Values from experiment

[measured] Zn (hexagonal, 77 K): elastic constant C33 = 67.66 GPa
[measured] Zn (77 K): elastic constant C33 = 67.66 GPa
[measured] Ag3SbS3 (pyrargyrite): elastic constant C33 = 35.6 GPa
[measured] LiTaO3 (constant field, 298 K): elastic constant C33 = 275 GPa
[measured] CaWO4 (I41/a, scheelite, 298 K): elastic constant C33 = 125 GPa
[measured] CdS (hexagonal, 298 K): elastic constant C33 = 94.1 GPa
[measured] SiO2 (α-quartz, isothermal, constant electric field, 298 K): elastic constant C33 = 105.55 GPa
[measured] LiIO3 (α, hexagonal): elastic constant C33 = 55.9 GPa
[measured] Cd (hexagonal, adiabatic, 298 K): elastic constant C33 = 51 GPa
[measured] B (trigonal, 298 K): elastic constant C33 = 473 GPa
[measured] Al2O3 (sapphire, synthetic sapphire, 293 K): elastic constant C33 = 498.1 GPa
[measured] GaS (P63/mmc, β): elastic constant C33 = 36.4 GPa
[measured] MgF2: elastic constant C33 = 201 GPa
[measured] AlPO4 (berlinite, approximately constant field): elastic constant C33 = 87.2 GPa
[measured] CaCO3 (calcite): elastic constant C33 = 79.6 GPa
[measured] Al0.97Sc0.03N (film, c-axis oriented sputtered film, 298 K): elastic constant C33 = 346 GPa